Laboratory data

Experiment gives SrAl3(PO4)(PO3OH)(OH)6 (R-3m, goyazite, alunite type, for P-O) a bond length of 1.536 Å.